- AgIO4 (I41/a, tetragonal): density (lab-measured) 5.68 g/cm³
- Ti2AlC0.5N0.5: density (lab-measured) 4.2 g/cm³